When Al2O3 (at 1000 nm, sapphire, 298 K) is measured, the refractive index is 1.7557. Researchers measured ZnS (ceramic, sintered infrared optical material) and found that its refractive index is 2.2. Researchers measured MnS (Fm-3m, at 589 nm, alabandite) and found that its refractive index is 2.7. Researchers measured Al3(PO4)2(OH)3(H2O)5 (Pnma, at 589 nm, wavellite, middle principal value) and found that its refractive index is 1.534. Researchers measured RbMnCl3 (P63/mmc, at 579.1 nm, hexagonal, along c) and found that its refractive index is 1.7062. When Na2Sn(OH)6 (at 589 nm, in the basal plane) is measured, the refractive index is 1.568. When Sb2O3 is measured, the refractive index is 2.087. When CaMnFe(PO4)2(OH)(H2O)4 (Pbca, at 589 nm, manganosegelerite, greatest principal value) is measured, the refractive index is 1.691.